Experiments find that Fe5Si3 has a formation enthalpy of -244.8 kJ/mol. Experiments find that MgCO3 (298.15 K) has a formation enthalpy of -1111.7 kJ/mol.